Zr0.75Nb0.25B2 has a band gap of 0 eV. It is a metal.

For LuNiBC, the band gap is zero.

For TiB, the band gap is zero.

B (β-rhombohedral) exhibits a band gap of around 1.56 eV.